| Compound | Bandgap (eV) |
|---|---|
| NpNiSi2 | 0 |
| BaGa2SiSe6 | 2.88 |